Task: give the experimental result for SiI4.
Answer: standard entropy 265 J/(mol K)

Task: give the experimental result for Ag2S (α, 298 K).
Answer: standard entropy 146 J/(mol K)

Task: give the experimental result for TlI (298.15 K).
Answer: standard entropy 123 J/(mol K)

Task: give the experimental result for Ca6Si6O17(OH)2 (298 K).
Answer: standard entropy 508 J/(mol K)

Q: What standard entropy has been measured for CuCl2 (298 K)?
A: 108 J/(mol K).

Task: give the experimental result for ZrO2 (baddeleyite, 298 K).
Answer: standard entropy 50 J/(mol K)

Task: give the experimental result for ThC2 (C2/c, α, 298 K).
Answer: standard entropy 70 J/(mol K)

Q: What standard entropy has been measured for MgSO4(H2O)7 (orthorhombic, 298 K)?
A: 370 J/(mol K).

Q: What standard entropy has been measured for B (amorphous, 298 K)?
A: 6.5 J/(mol K).

Task: give the experimental result for Na (298 K).
Answer: standard entropy 51 J/(mol K)

Q: What standard entropy has been measured for MgWO4 (P2/c, monoclinic, 298.15 K)?
A: 101 J/(mol K).

Q: What standard entropy has been measured for Al (Fm-3m, A1 (fcc), 298.15 K)?
A: 28 J/(mol K).

Q: What standard entropy has been measured for InI3 (298 K)?
A: 203 J/(mol K).

Task: give the experimental result for TiBr3 (trigonal, 298 K).
Answer: standard entropy 177 J/(mol K)

Task: give the experimental result for PbBr2 (298 K).
Answer: standard entropy 162 J/(mol K)

Task: give the experimental result for AlCl3(H2O)6 (hexagonal, 298 K).
Answer: standard entropy 318 J/(mol K)

Q: What standard entropy has been measured for HgS (cinnabar (red), 298.15 K)?
A: 82 J/(mol K).

Q: What standard entropy has been measured for Ag3Sb (298 K)?
A: 167 J/(mol K).

Task: give the experimental result for Na2MoO4 (298 K).
Answer: standard entropy 160 J/(mol K)

Task: give the experimental result for B (R-3m, β-rhombohedral, 298 K).
Answer: standard entropy 5.9 J/(mol K)

Task: give the experimental result for NbSi2 (298 K).
Answer: standard entropy 70 J/(mol K)

Q: What standard entropy has been measured for As2O5 (amorphous, 298.15 K)?
A: 105 J/(mol K).

Q: What standard entropy has been measured for KHF2 (alpha, 298 K)?
A: 104 J/(mol K).

Q: What standard entropy has been measured for ZnF2 (P42/mnm, rutile, 298 K)?
A: 74 J/(mol K).